Values from experiment

## SiC (F-43m, 3C, donor, C site, for N)
Experimental results
defect level below the conduction band: 53.6 meV

## Si (donor, optical ionisation energy, for Sb)
Experimental results
defect level below the conduction band: 42.74 meV

## Si (double donor, singly ionized isolated substitutional (A-center), +/2+, for S)
Experimental results
defect level below the conduction band: 613.5 meV

## Si (double donor, second donor level (+/++), optical ionization, for Te)
Experimental results
defect level below the conduction band: 411 meV

## SiC (P63mc, 4H, donor, N concentration 6e16 cm-3, for N, 298 K)
Experimental results
defect level below the conduction band: 33 meV

## ZnTe (donor, for Cl)
Experimental results
defect level below the conduction band: 20.1 meV

## In0.49Ga0.51P (film, donor, DX center binding energy, approximate, for S)
Experimental results
defect level below the conduction band: 13 meV

## Ga0.7Al0.3Sb (donor, large lattice relaxation, for Te)
Experimental results
defect level below the conduction band: 46 meV

## SiC (F-43m, 3C, donor, isolated substitutional, for N)
Experimental results
defect level below the conduction band: 53.6 meV

## Ga2O3 (C2/m, β, donor, low donor concentration limit, approximate, for Ge)
Experimental results
defect level below the conduction band: 30 meV

## GaAs (donor, Ga site, for Si)
Experimental results
defect level below the conduction band: 5.839 meV

## Ge (donor, ground 1s(A1) state, for As)
Experimental results
defect level below the conduction band: 14.17 meV

## Ge (Cu2- level, for Cu, 20 to 300 K)
Experimental results
defect level below the conduction band: 260 meV

## Ge (substitutional double donor, neutral state D0 (0/+), for Te)
Experimental results
defect level below the conduction band: 93 meV

## GaP (donor, for Sn)
Experimental results
defect level below the conduction band: 69 meV

## Hg0.69Cd0.31Te (deep donor, approximate, for Fe, 300 K)
Experimental results
defect level below the conduction band: 80 meV

## SiC (6H, donor, C site, probably hexagonal, for N)
Experimental results
defect level below the conduction band: 85 meV

## GaP (donor, P site, optical ionisation energy, for S)
Experimental results
defect level below the conduction band: 110.5 meV

## Si (double donor, +/2+, isolated, ground state 1s(A1), for Te)
Experimental results
defect level below the conduction band: 410.8 meV

## Si (donor, ground state, for P)
Experimental results
defect level below the conduction band: 46 meV

## GaN (film, shallow donor, MBE-grown on freestanding GaN, attributed to Si, for Si)
Experimental results
defect level below the conduction band: 28.8 meV

## InP (film, Fe2+/Fe3+ transition, trap E1 ascribed to iron, OMVPE, undoped n-type, for Fe)
Experimental results
defect level below the conduction band: 560 meV

## GaP (donor, V site, for Se)
Experimental results
defect level below the conduction band: 105 meV

## Si (donor, excited state 3p±, for P)
Experimental results
defect level below the conduction band: 3.1 meV

## GaAs (shallow donor, 1S-2P energy plus calculated 2P binding, for C)
Experimental results
defect level below the conduction band: 5.913 meV

## Si (donor, Er-related centre with oxygen, for Er, 4.2 K)
Experimental results
defect level below the conduction band: 218 meV

## GaP (neutral N electron trap, approximate, for N)
Experimental results
defect level below the conduction band: 8 meV

## GaAs (electron-irradiation trap E3, corrected activation energy, tentative assignment, for Ga vacancy)
Experimental results
defect level below the conduction band: 330 meV

## In2O3 (donor, activation energy, for O vacancy)
Experimental results
defect level below the conduction band: 10 meV

## GaAs (shallow donor, 1s ground state, for Sn)
Experimental results
defect level below the conduction band: 5.87 meV

## SiC (cubic, donor, C site, B-doped sample, for N)
Experimental results
defect level below the conduction band: 55 meV

## Si (double donor, 0/+, isolated, ground state 1s(A1), for Se)
Experimental results
defect level below the conduction band: 306.7 meV